Measured properties

Q: What unit cell has been measured for GdSi2?
A: a = 4.09 Å.

Task: give the experimental result for Na8Al6Si6O24(OH)2(H2O)2 (P63, hydroxycancrinite).
Answer: unit cell a = 12.74 Å, c = 5.182 Å

Q: What unit cell has been measured for Ti59.84Al25.6Nb13.9Zr0.34Mo0.32 (Pm-3m, polycrystal, B2, quenched from 1200 C, before deformation)?
A: a = 3.24 Å.

Q: What unit cell has been measured for HgTl2SnS4 (tetragonal)?
A: c = 6.699 Å.

Task: give the experimental result for Na4Al3Si9O24Cl (P4/m, marialite, synthetic).
Answer: unit cell a = 12.075 Å, c = 7.516 Å

Task: give the experimental result for Zn0.9Cd0.1Se0.985Te0.015 (film, epitaxial layer, 298 K).
Answer: unit cell a = 5.704 Å

Q: What unit cell has been measured for TiS3 (monoclinic)?
A: b = 3.4 Å.

Task: give the experimental result for Ca2GaTaO6.
Answer: unit cell a = 5.429 Å, b = 7.725 Å, c = 5.516 Å

Task: give the experimental result for Si0.9Ge0.1V3 (Pm-3n, A15).
Answer: unit cell a = 4.731 Å

Task: give the experimental result for Ca10(PO4)6O (P63/m, apatite).
Answer: unit cell a = 9.416 Å, c = 6.875 Å

Task: give the experimental result for SiO2 (β-quartz (high)).
Answer: unit cell a = 5.01 Å, c = 5.47 Å

Task: give the experimental result for MoNbTaW (bcc).
Answer: unit cell a = 3.213 Å

Q: What unit cell has been measured for KCr(SO4)2(H2O)12 (Pa-3, alum)?
A: a = 12.2 Å.

Q: What unit cell has been measured for Mn3Si (Im-3m, bcc)?
A: a = 2.86 Å.

Task: give the experimental result for Cs2KTbCl6 (Fm-3m, elpasolite (cubic K2NaAlF6 type)).
Answer: unit cell a = 11.16 Å

Q: What unit cell has been measured for YBa4Cu5O11 (oxygen content 11-δ)?
A: a = 3.802 Å, b = 3.865 Å, c = 19.382 Å.

Q: What unit cell has been measured for Pb5Bi12Se23 (monoclinic)?
A: c = 21.542 Å.

Task: give the experimental result for SrCd (Pm-3m, B2).
Answer: unit cell a = 4.003 Å

Q: What unit cell has been measured for Li2UO4 (orthorhombic)?
A: a = 6.06 Å, b = 5.13 Å, c = 10.52 Å.

Q: What unit cell has been measured for YBa2Cu3O6.39 (tetragonal)?
A: a = 3.86 Å, c = 11.794 Å.

Q: What unit cell has been measured for V8C7 (P4332, cubic, ordered carbon vacancies)?
A: a = 8.32 Å.

Q: What unit cell has been measured for TiH1.75 (Fm-3m, fcc, after hydrogen evacuation at 170 C)?
A: a = 4.454 Å.

Q: What unit cell has been measured for YbPr2S4 (I-43d, Th3P4 type)?
A: a = 8.549 Å.

Task: give the experimental result for Cu2ZnSiSe4 (orthorhombic, wurtzite-derived).
Answer: unit cell a = 7.83 Å